Reported measurements

Researchers measured Au and found that its resistivity is 2.353 μΩ cm.
Researchers measured Pt (293 K) and found that its resistivity is 10.72 μΩ cm.
Researchers measured Li0.9916Mg0.0084 (295 K) and found that its resistivity is 10.68 μΩ cm.
When Na (electrical conductivity) is measured, the resistivity is 4.17 μΩ cm.